By experiment, one obtains for MnO2 (pyrolusite, 298 K) a formation enthalpy of -124 kcal/mol.